- Mg (at STP): density (lab-measured) 1740 kg/m³
- MgCl2(H2O)6 (293 K): density (lab-measured) 1569 kg/m³
- Pt0.949Ir0.051 (annealed, composition converted from wt%, 273.15 K): density (lab-measured) 21490 kg/m³
- Ga (293 K): density (lab-measured) 5907 kg/m³
- S (293 K): density (lab-measured) 2076 kg/m³
- Zn2Gd8(SiO4)6O2 (P63/m): density (lab-measured) 6150 kg/m³
- Al (commercial-purity 1060, annealed): density (lab-measured) 2710 kg/m³
- Ne (solid, at the triple point, 24.54 K): density (lab-measured) 1442 kg/m³